In the laboratory, Mn5Ge2.5Si0.5 shows a Curie temperature of 299 K. In the laboratory, GdBaCo2O5.5 (paramagnetic to ferromagnetic transition; antiferromagnetic at lower temperature) shows a Curie temperature of 300 K. According to lab measurements, Pd0.93Fe0.07 has a Curie temperature of 200 K. According to lab measurements, SmCo2Fe2B (P6/mmm, CeCo4B type) has a Curie temperature of 768 K. According to lab measurements, DyMn6Sn6 has a Curie temperature of 393 K. According to lab measurements, GaV4S8 has a Curie temperature of 13 K. According to lab measurements, Zr0.88Hf0.12Zn2 (approximate) has a Curie temperature of 4 K. According to lab measurements, La12Fe57.5As41 (Pmmn) has a Curie temperature of 125 K. According to lab measurements, Ba2Zn2Fe28O46 (X-type hexaferrite) has a Curie temperature of 704 K. According to lab measurements, Mn1.1Fe0.9P0.76Ge0.24 (polycrystal, melt-spun ribbon) has a Curie temperature of 317 K. According to lab measurements, CuNi0.5Mn1.5O4 (spinel) has a Curie temperature of 150 K. In the laboratory, Cr2Ge2Te6 (bilayer, quasi-Curie temperature in 0.075 T field) shows a Curie temperature of 32 K. According to lab measurements, SrRuO3 (perovskite) has a Curie temperature of 165 K. In the laboratory, Eu2In (Pnma, Co2Si type, first-order transition) shows a Curie temperature of 55 K. According to lab measurements, Fe1.8Mn0.2NiSn (polycrystal, annealed ribbon, nominal composition) has a Curie temperature of 1008 K. In the laboratory, GdPd (listed as T_C or temperature of peak magnetocaloric effect) shows a Curie temperature of 39 K. In the laboratory, GdNi1.65Cu0.35 shows a Curie temperature of 103 K. According to lab measurements, La0.1Bi0.9MnO3 (film, perovskite, on La2/3Sr1/3MnO3 on SrTiO3(001)) has a Curie temperature of 95 K. According to lab measurements, DyAlNi has a Curie temperature of 29 K. In the laboratory, Sn0.975Mn0.025Te (5.4e+20 carriers per cm³) shows a Curie temperature of 3.5 K. According to lab measurements, Fe3O4 (magnetite, ferrimagnetic) has a Curie temperature of 849.5 K. According to lab measurements, Cu3B7O13Br (boracite, weak ferromagnet) has a Curie temperature of 24 K. In the laboratory, Sn0.9911Mn0.0089Te shows a Curie temperature of 2.5 K. In the laboratory, Y2Co17 (R-3m, Th2Zn17 type) shows a Curie temperature of 1167 K. According to lab measurements, GdCo5 (P6/mmm, CaCu5 type) has a Curie temperature of 1020 K. In the laboratory, MgFe2O4 shows a Curie temperature of 643 K. According to lab measurements, Sr0.8Ca0.2CoO3 (perovskite) has a Curie temperature of 286 K. In the laboratory, Co1.6Fe0.4P (approximate) shows a Curie temperature of 140 K. According to lab measurements, Ho3Fe5O12 (Ia-3d, garnet, ferrimagnetic ordering, listed as Neel temperature) has a Curie temperature of 567 K. According to lab measurements, Tb (bulk, ferromagnetic to helical antiferromagnetic) has a Curie temperature of 220 K. In the laboratory, Gd0.3Tb0.7 shows a Curie temperature of 253 K. According to lab measurements, Er0.7Pr0.3 (polycrystal) has a Curie temperature of 33.6 K.